Experimental results

Q: What Néel temperature has been measured for MnPS3 (C2/m, monoclinic)?
A: 78.6 K.